Experimental results

According to lab measurements, Na4NpO5 (I4/m, β) has a unit cell of a = 7.515 Å, c = 4.597 Å.
According to lab measurements, SrF2 (Fm-3m, fluorite, 298 K) has a unit cell of a = 5.798 Å.
According to lab measurements, TiCr2 (hexagonal, high-temperature form) has a unit cell of a = 4.9 Å, c = 7.927 Å.
According to lab measurements, Li4SnS4 (orthorhombic, 100 K) has a unit cell of a = 13.812 Å, b = 7.962 Å, c = 6.367 Å.